Laboratory data

## Bi0.8Er0.2FeO3 (Pnma, film, orthorhombic Pnma, weak ferromagnetism, maximum field 30 kOe, substrate contribution subtracted, 298 K)
Measured results
saturation magnetisation: 0.01554 T

## EuO
Measured results
saturation magnetisation: 2.36 T

## Fe80B20 (amorphous, 298 K)
Measured results
saturation magnetisation: 1.61 T

## Li0.5Fe2.5O4 (Fd-3m, spinel)
Measured results
saturation magnetisation: 0.375 T

## Fe (polycrystal, hot repressed atomized iron, corrected for 2.5% porosity)
Measured results
saturation magnetisation: 2.15 T

## Y2Fe14B (spontaneous magnetic polarisation Js, 298 K)
Measured results
saturation magnetisation: 1.44 T

## Ni0.5Zn0.5Fe2O4 (Fd-3m, ceramic, spinel, at 10 kOe, 1.11% porosity)
Measured results
saturation magnetisation: 0.4946 T

## Fe0.512Ni0.488 (annealed, nominal commercial composition in wt%, 298 K)
Measured results
saturation magnetisation: 1.6 T

## CoFe2O4 (low-temperature limit (T to 0 K))
Measured results
saturation magnetisation: 0.597 T

## BaFe12O19 (film, magnetoplumbite, as-grown PLD-seeded LPE film on GaN/Al2O3)
Measured results
saturation magnetisation: 0.41 T

## Ni0.82Fe0.18 (film, Permalloy film, approximate value)
Measured results
saturation magnetisation: 1.01 T

## Co70Fe30 (298 K)
Measured results
saturation magnetisation: 1.933 T

## Co (P63/mmc, film, hcp, 50 nm film)
Measured results
saturation magnetisation: 1.66 T

## Sm2Fe17N3
Measured results
saturation magnetisation: 1.55 T

## CuFe2O4 (polycrystal, 78 K)
Measured results
saturation magnetisation: 0.396 T

## Sm2Fe17N3 (slightly nitrogen-deficient, N3-delta, 373 K)
Measured results
saturation magnetisation: 1.47 T

## Mn4N (film, MBE film on SrTiO3(001), c/a < 1, 298 K)
Measured results
saturation magnetisation: 0.101 T

## CrO2 (tetragonal, rutile type, 293 K)
Measured results
saturation magnetisation: 0.647 T

## NiFe2O4 (Fd-3m, spinel)
Measured results
saturation magnetisation: 0.3 T

## Fe0.7Co0.3 (30% Co, 298 K)
Measured results
saturation magnetisation: 2.45 T

## Y3Fe5O12 (Ia-3d, garnet, nominal value)
Measured results
saturation magnetisation: 0.175 T

## NiFe2O4 (298 K)
Measured results
saturation magnetisation: 0.33 T

## Ni2MnGa (nonmodulated tetragonal martensite, nominal composition)
Measured results
saturation magnetisation: 0.603 T

## Ba2Zn1.5Fe12.5O22 (Y-type, 293 K)
Measured results
saturation magnetisation: 0.24 T

## Ni (extrapolated to 0 K, 0 K)
Measured results
saturation magnetisation: 0.643 T

## Cr2CoGa (possibly incomplete atomic order)
Measured results
saturation magnetisation: 0.0528 T

## FePt (P4/mmm, film, L1_0, rapid thermally annealed at 750 C, (001)-textured, about 10 nm thick, 298 K)
Measured results
saturation magnetisation: 1.414 T

## Ni (Fm-3m, fcc, 298 K)
Measured results
saturation magnetisation: 0.62 T

## Fe16N2 (I4/mmm, film, α″, epitaxial, reactively sputtered on Ag-buffered Si)
Measured results
saturation magnetisation: 2.237 T

## Fe0.717Al0.283 (16 wt% Al, annealed at 1000 C in hydrogen)
Measured results
saturation magnetisation: 0.8 T

## NiFe1.81Al0.19O4 (polycrystal, 298 K)
Measured results
saturation magnetisation: 0.1955 T

## Fe0.5Ni0.5 (nominal 50%Fe-50%Ni, 300 K)
Measured results
saturation magnetisation: 1.6 T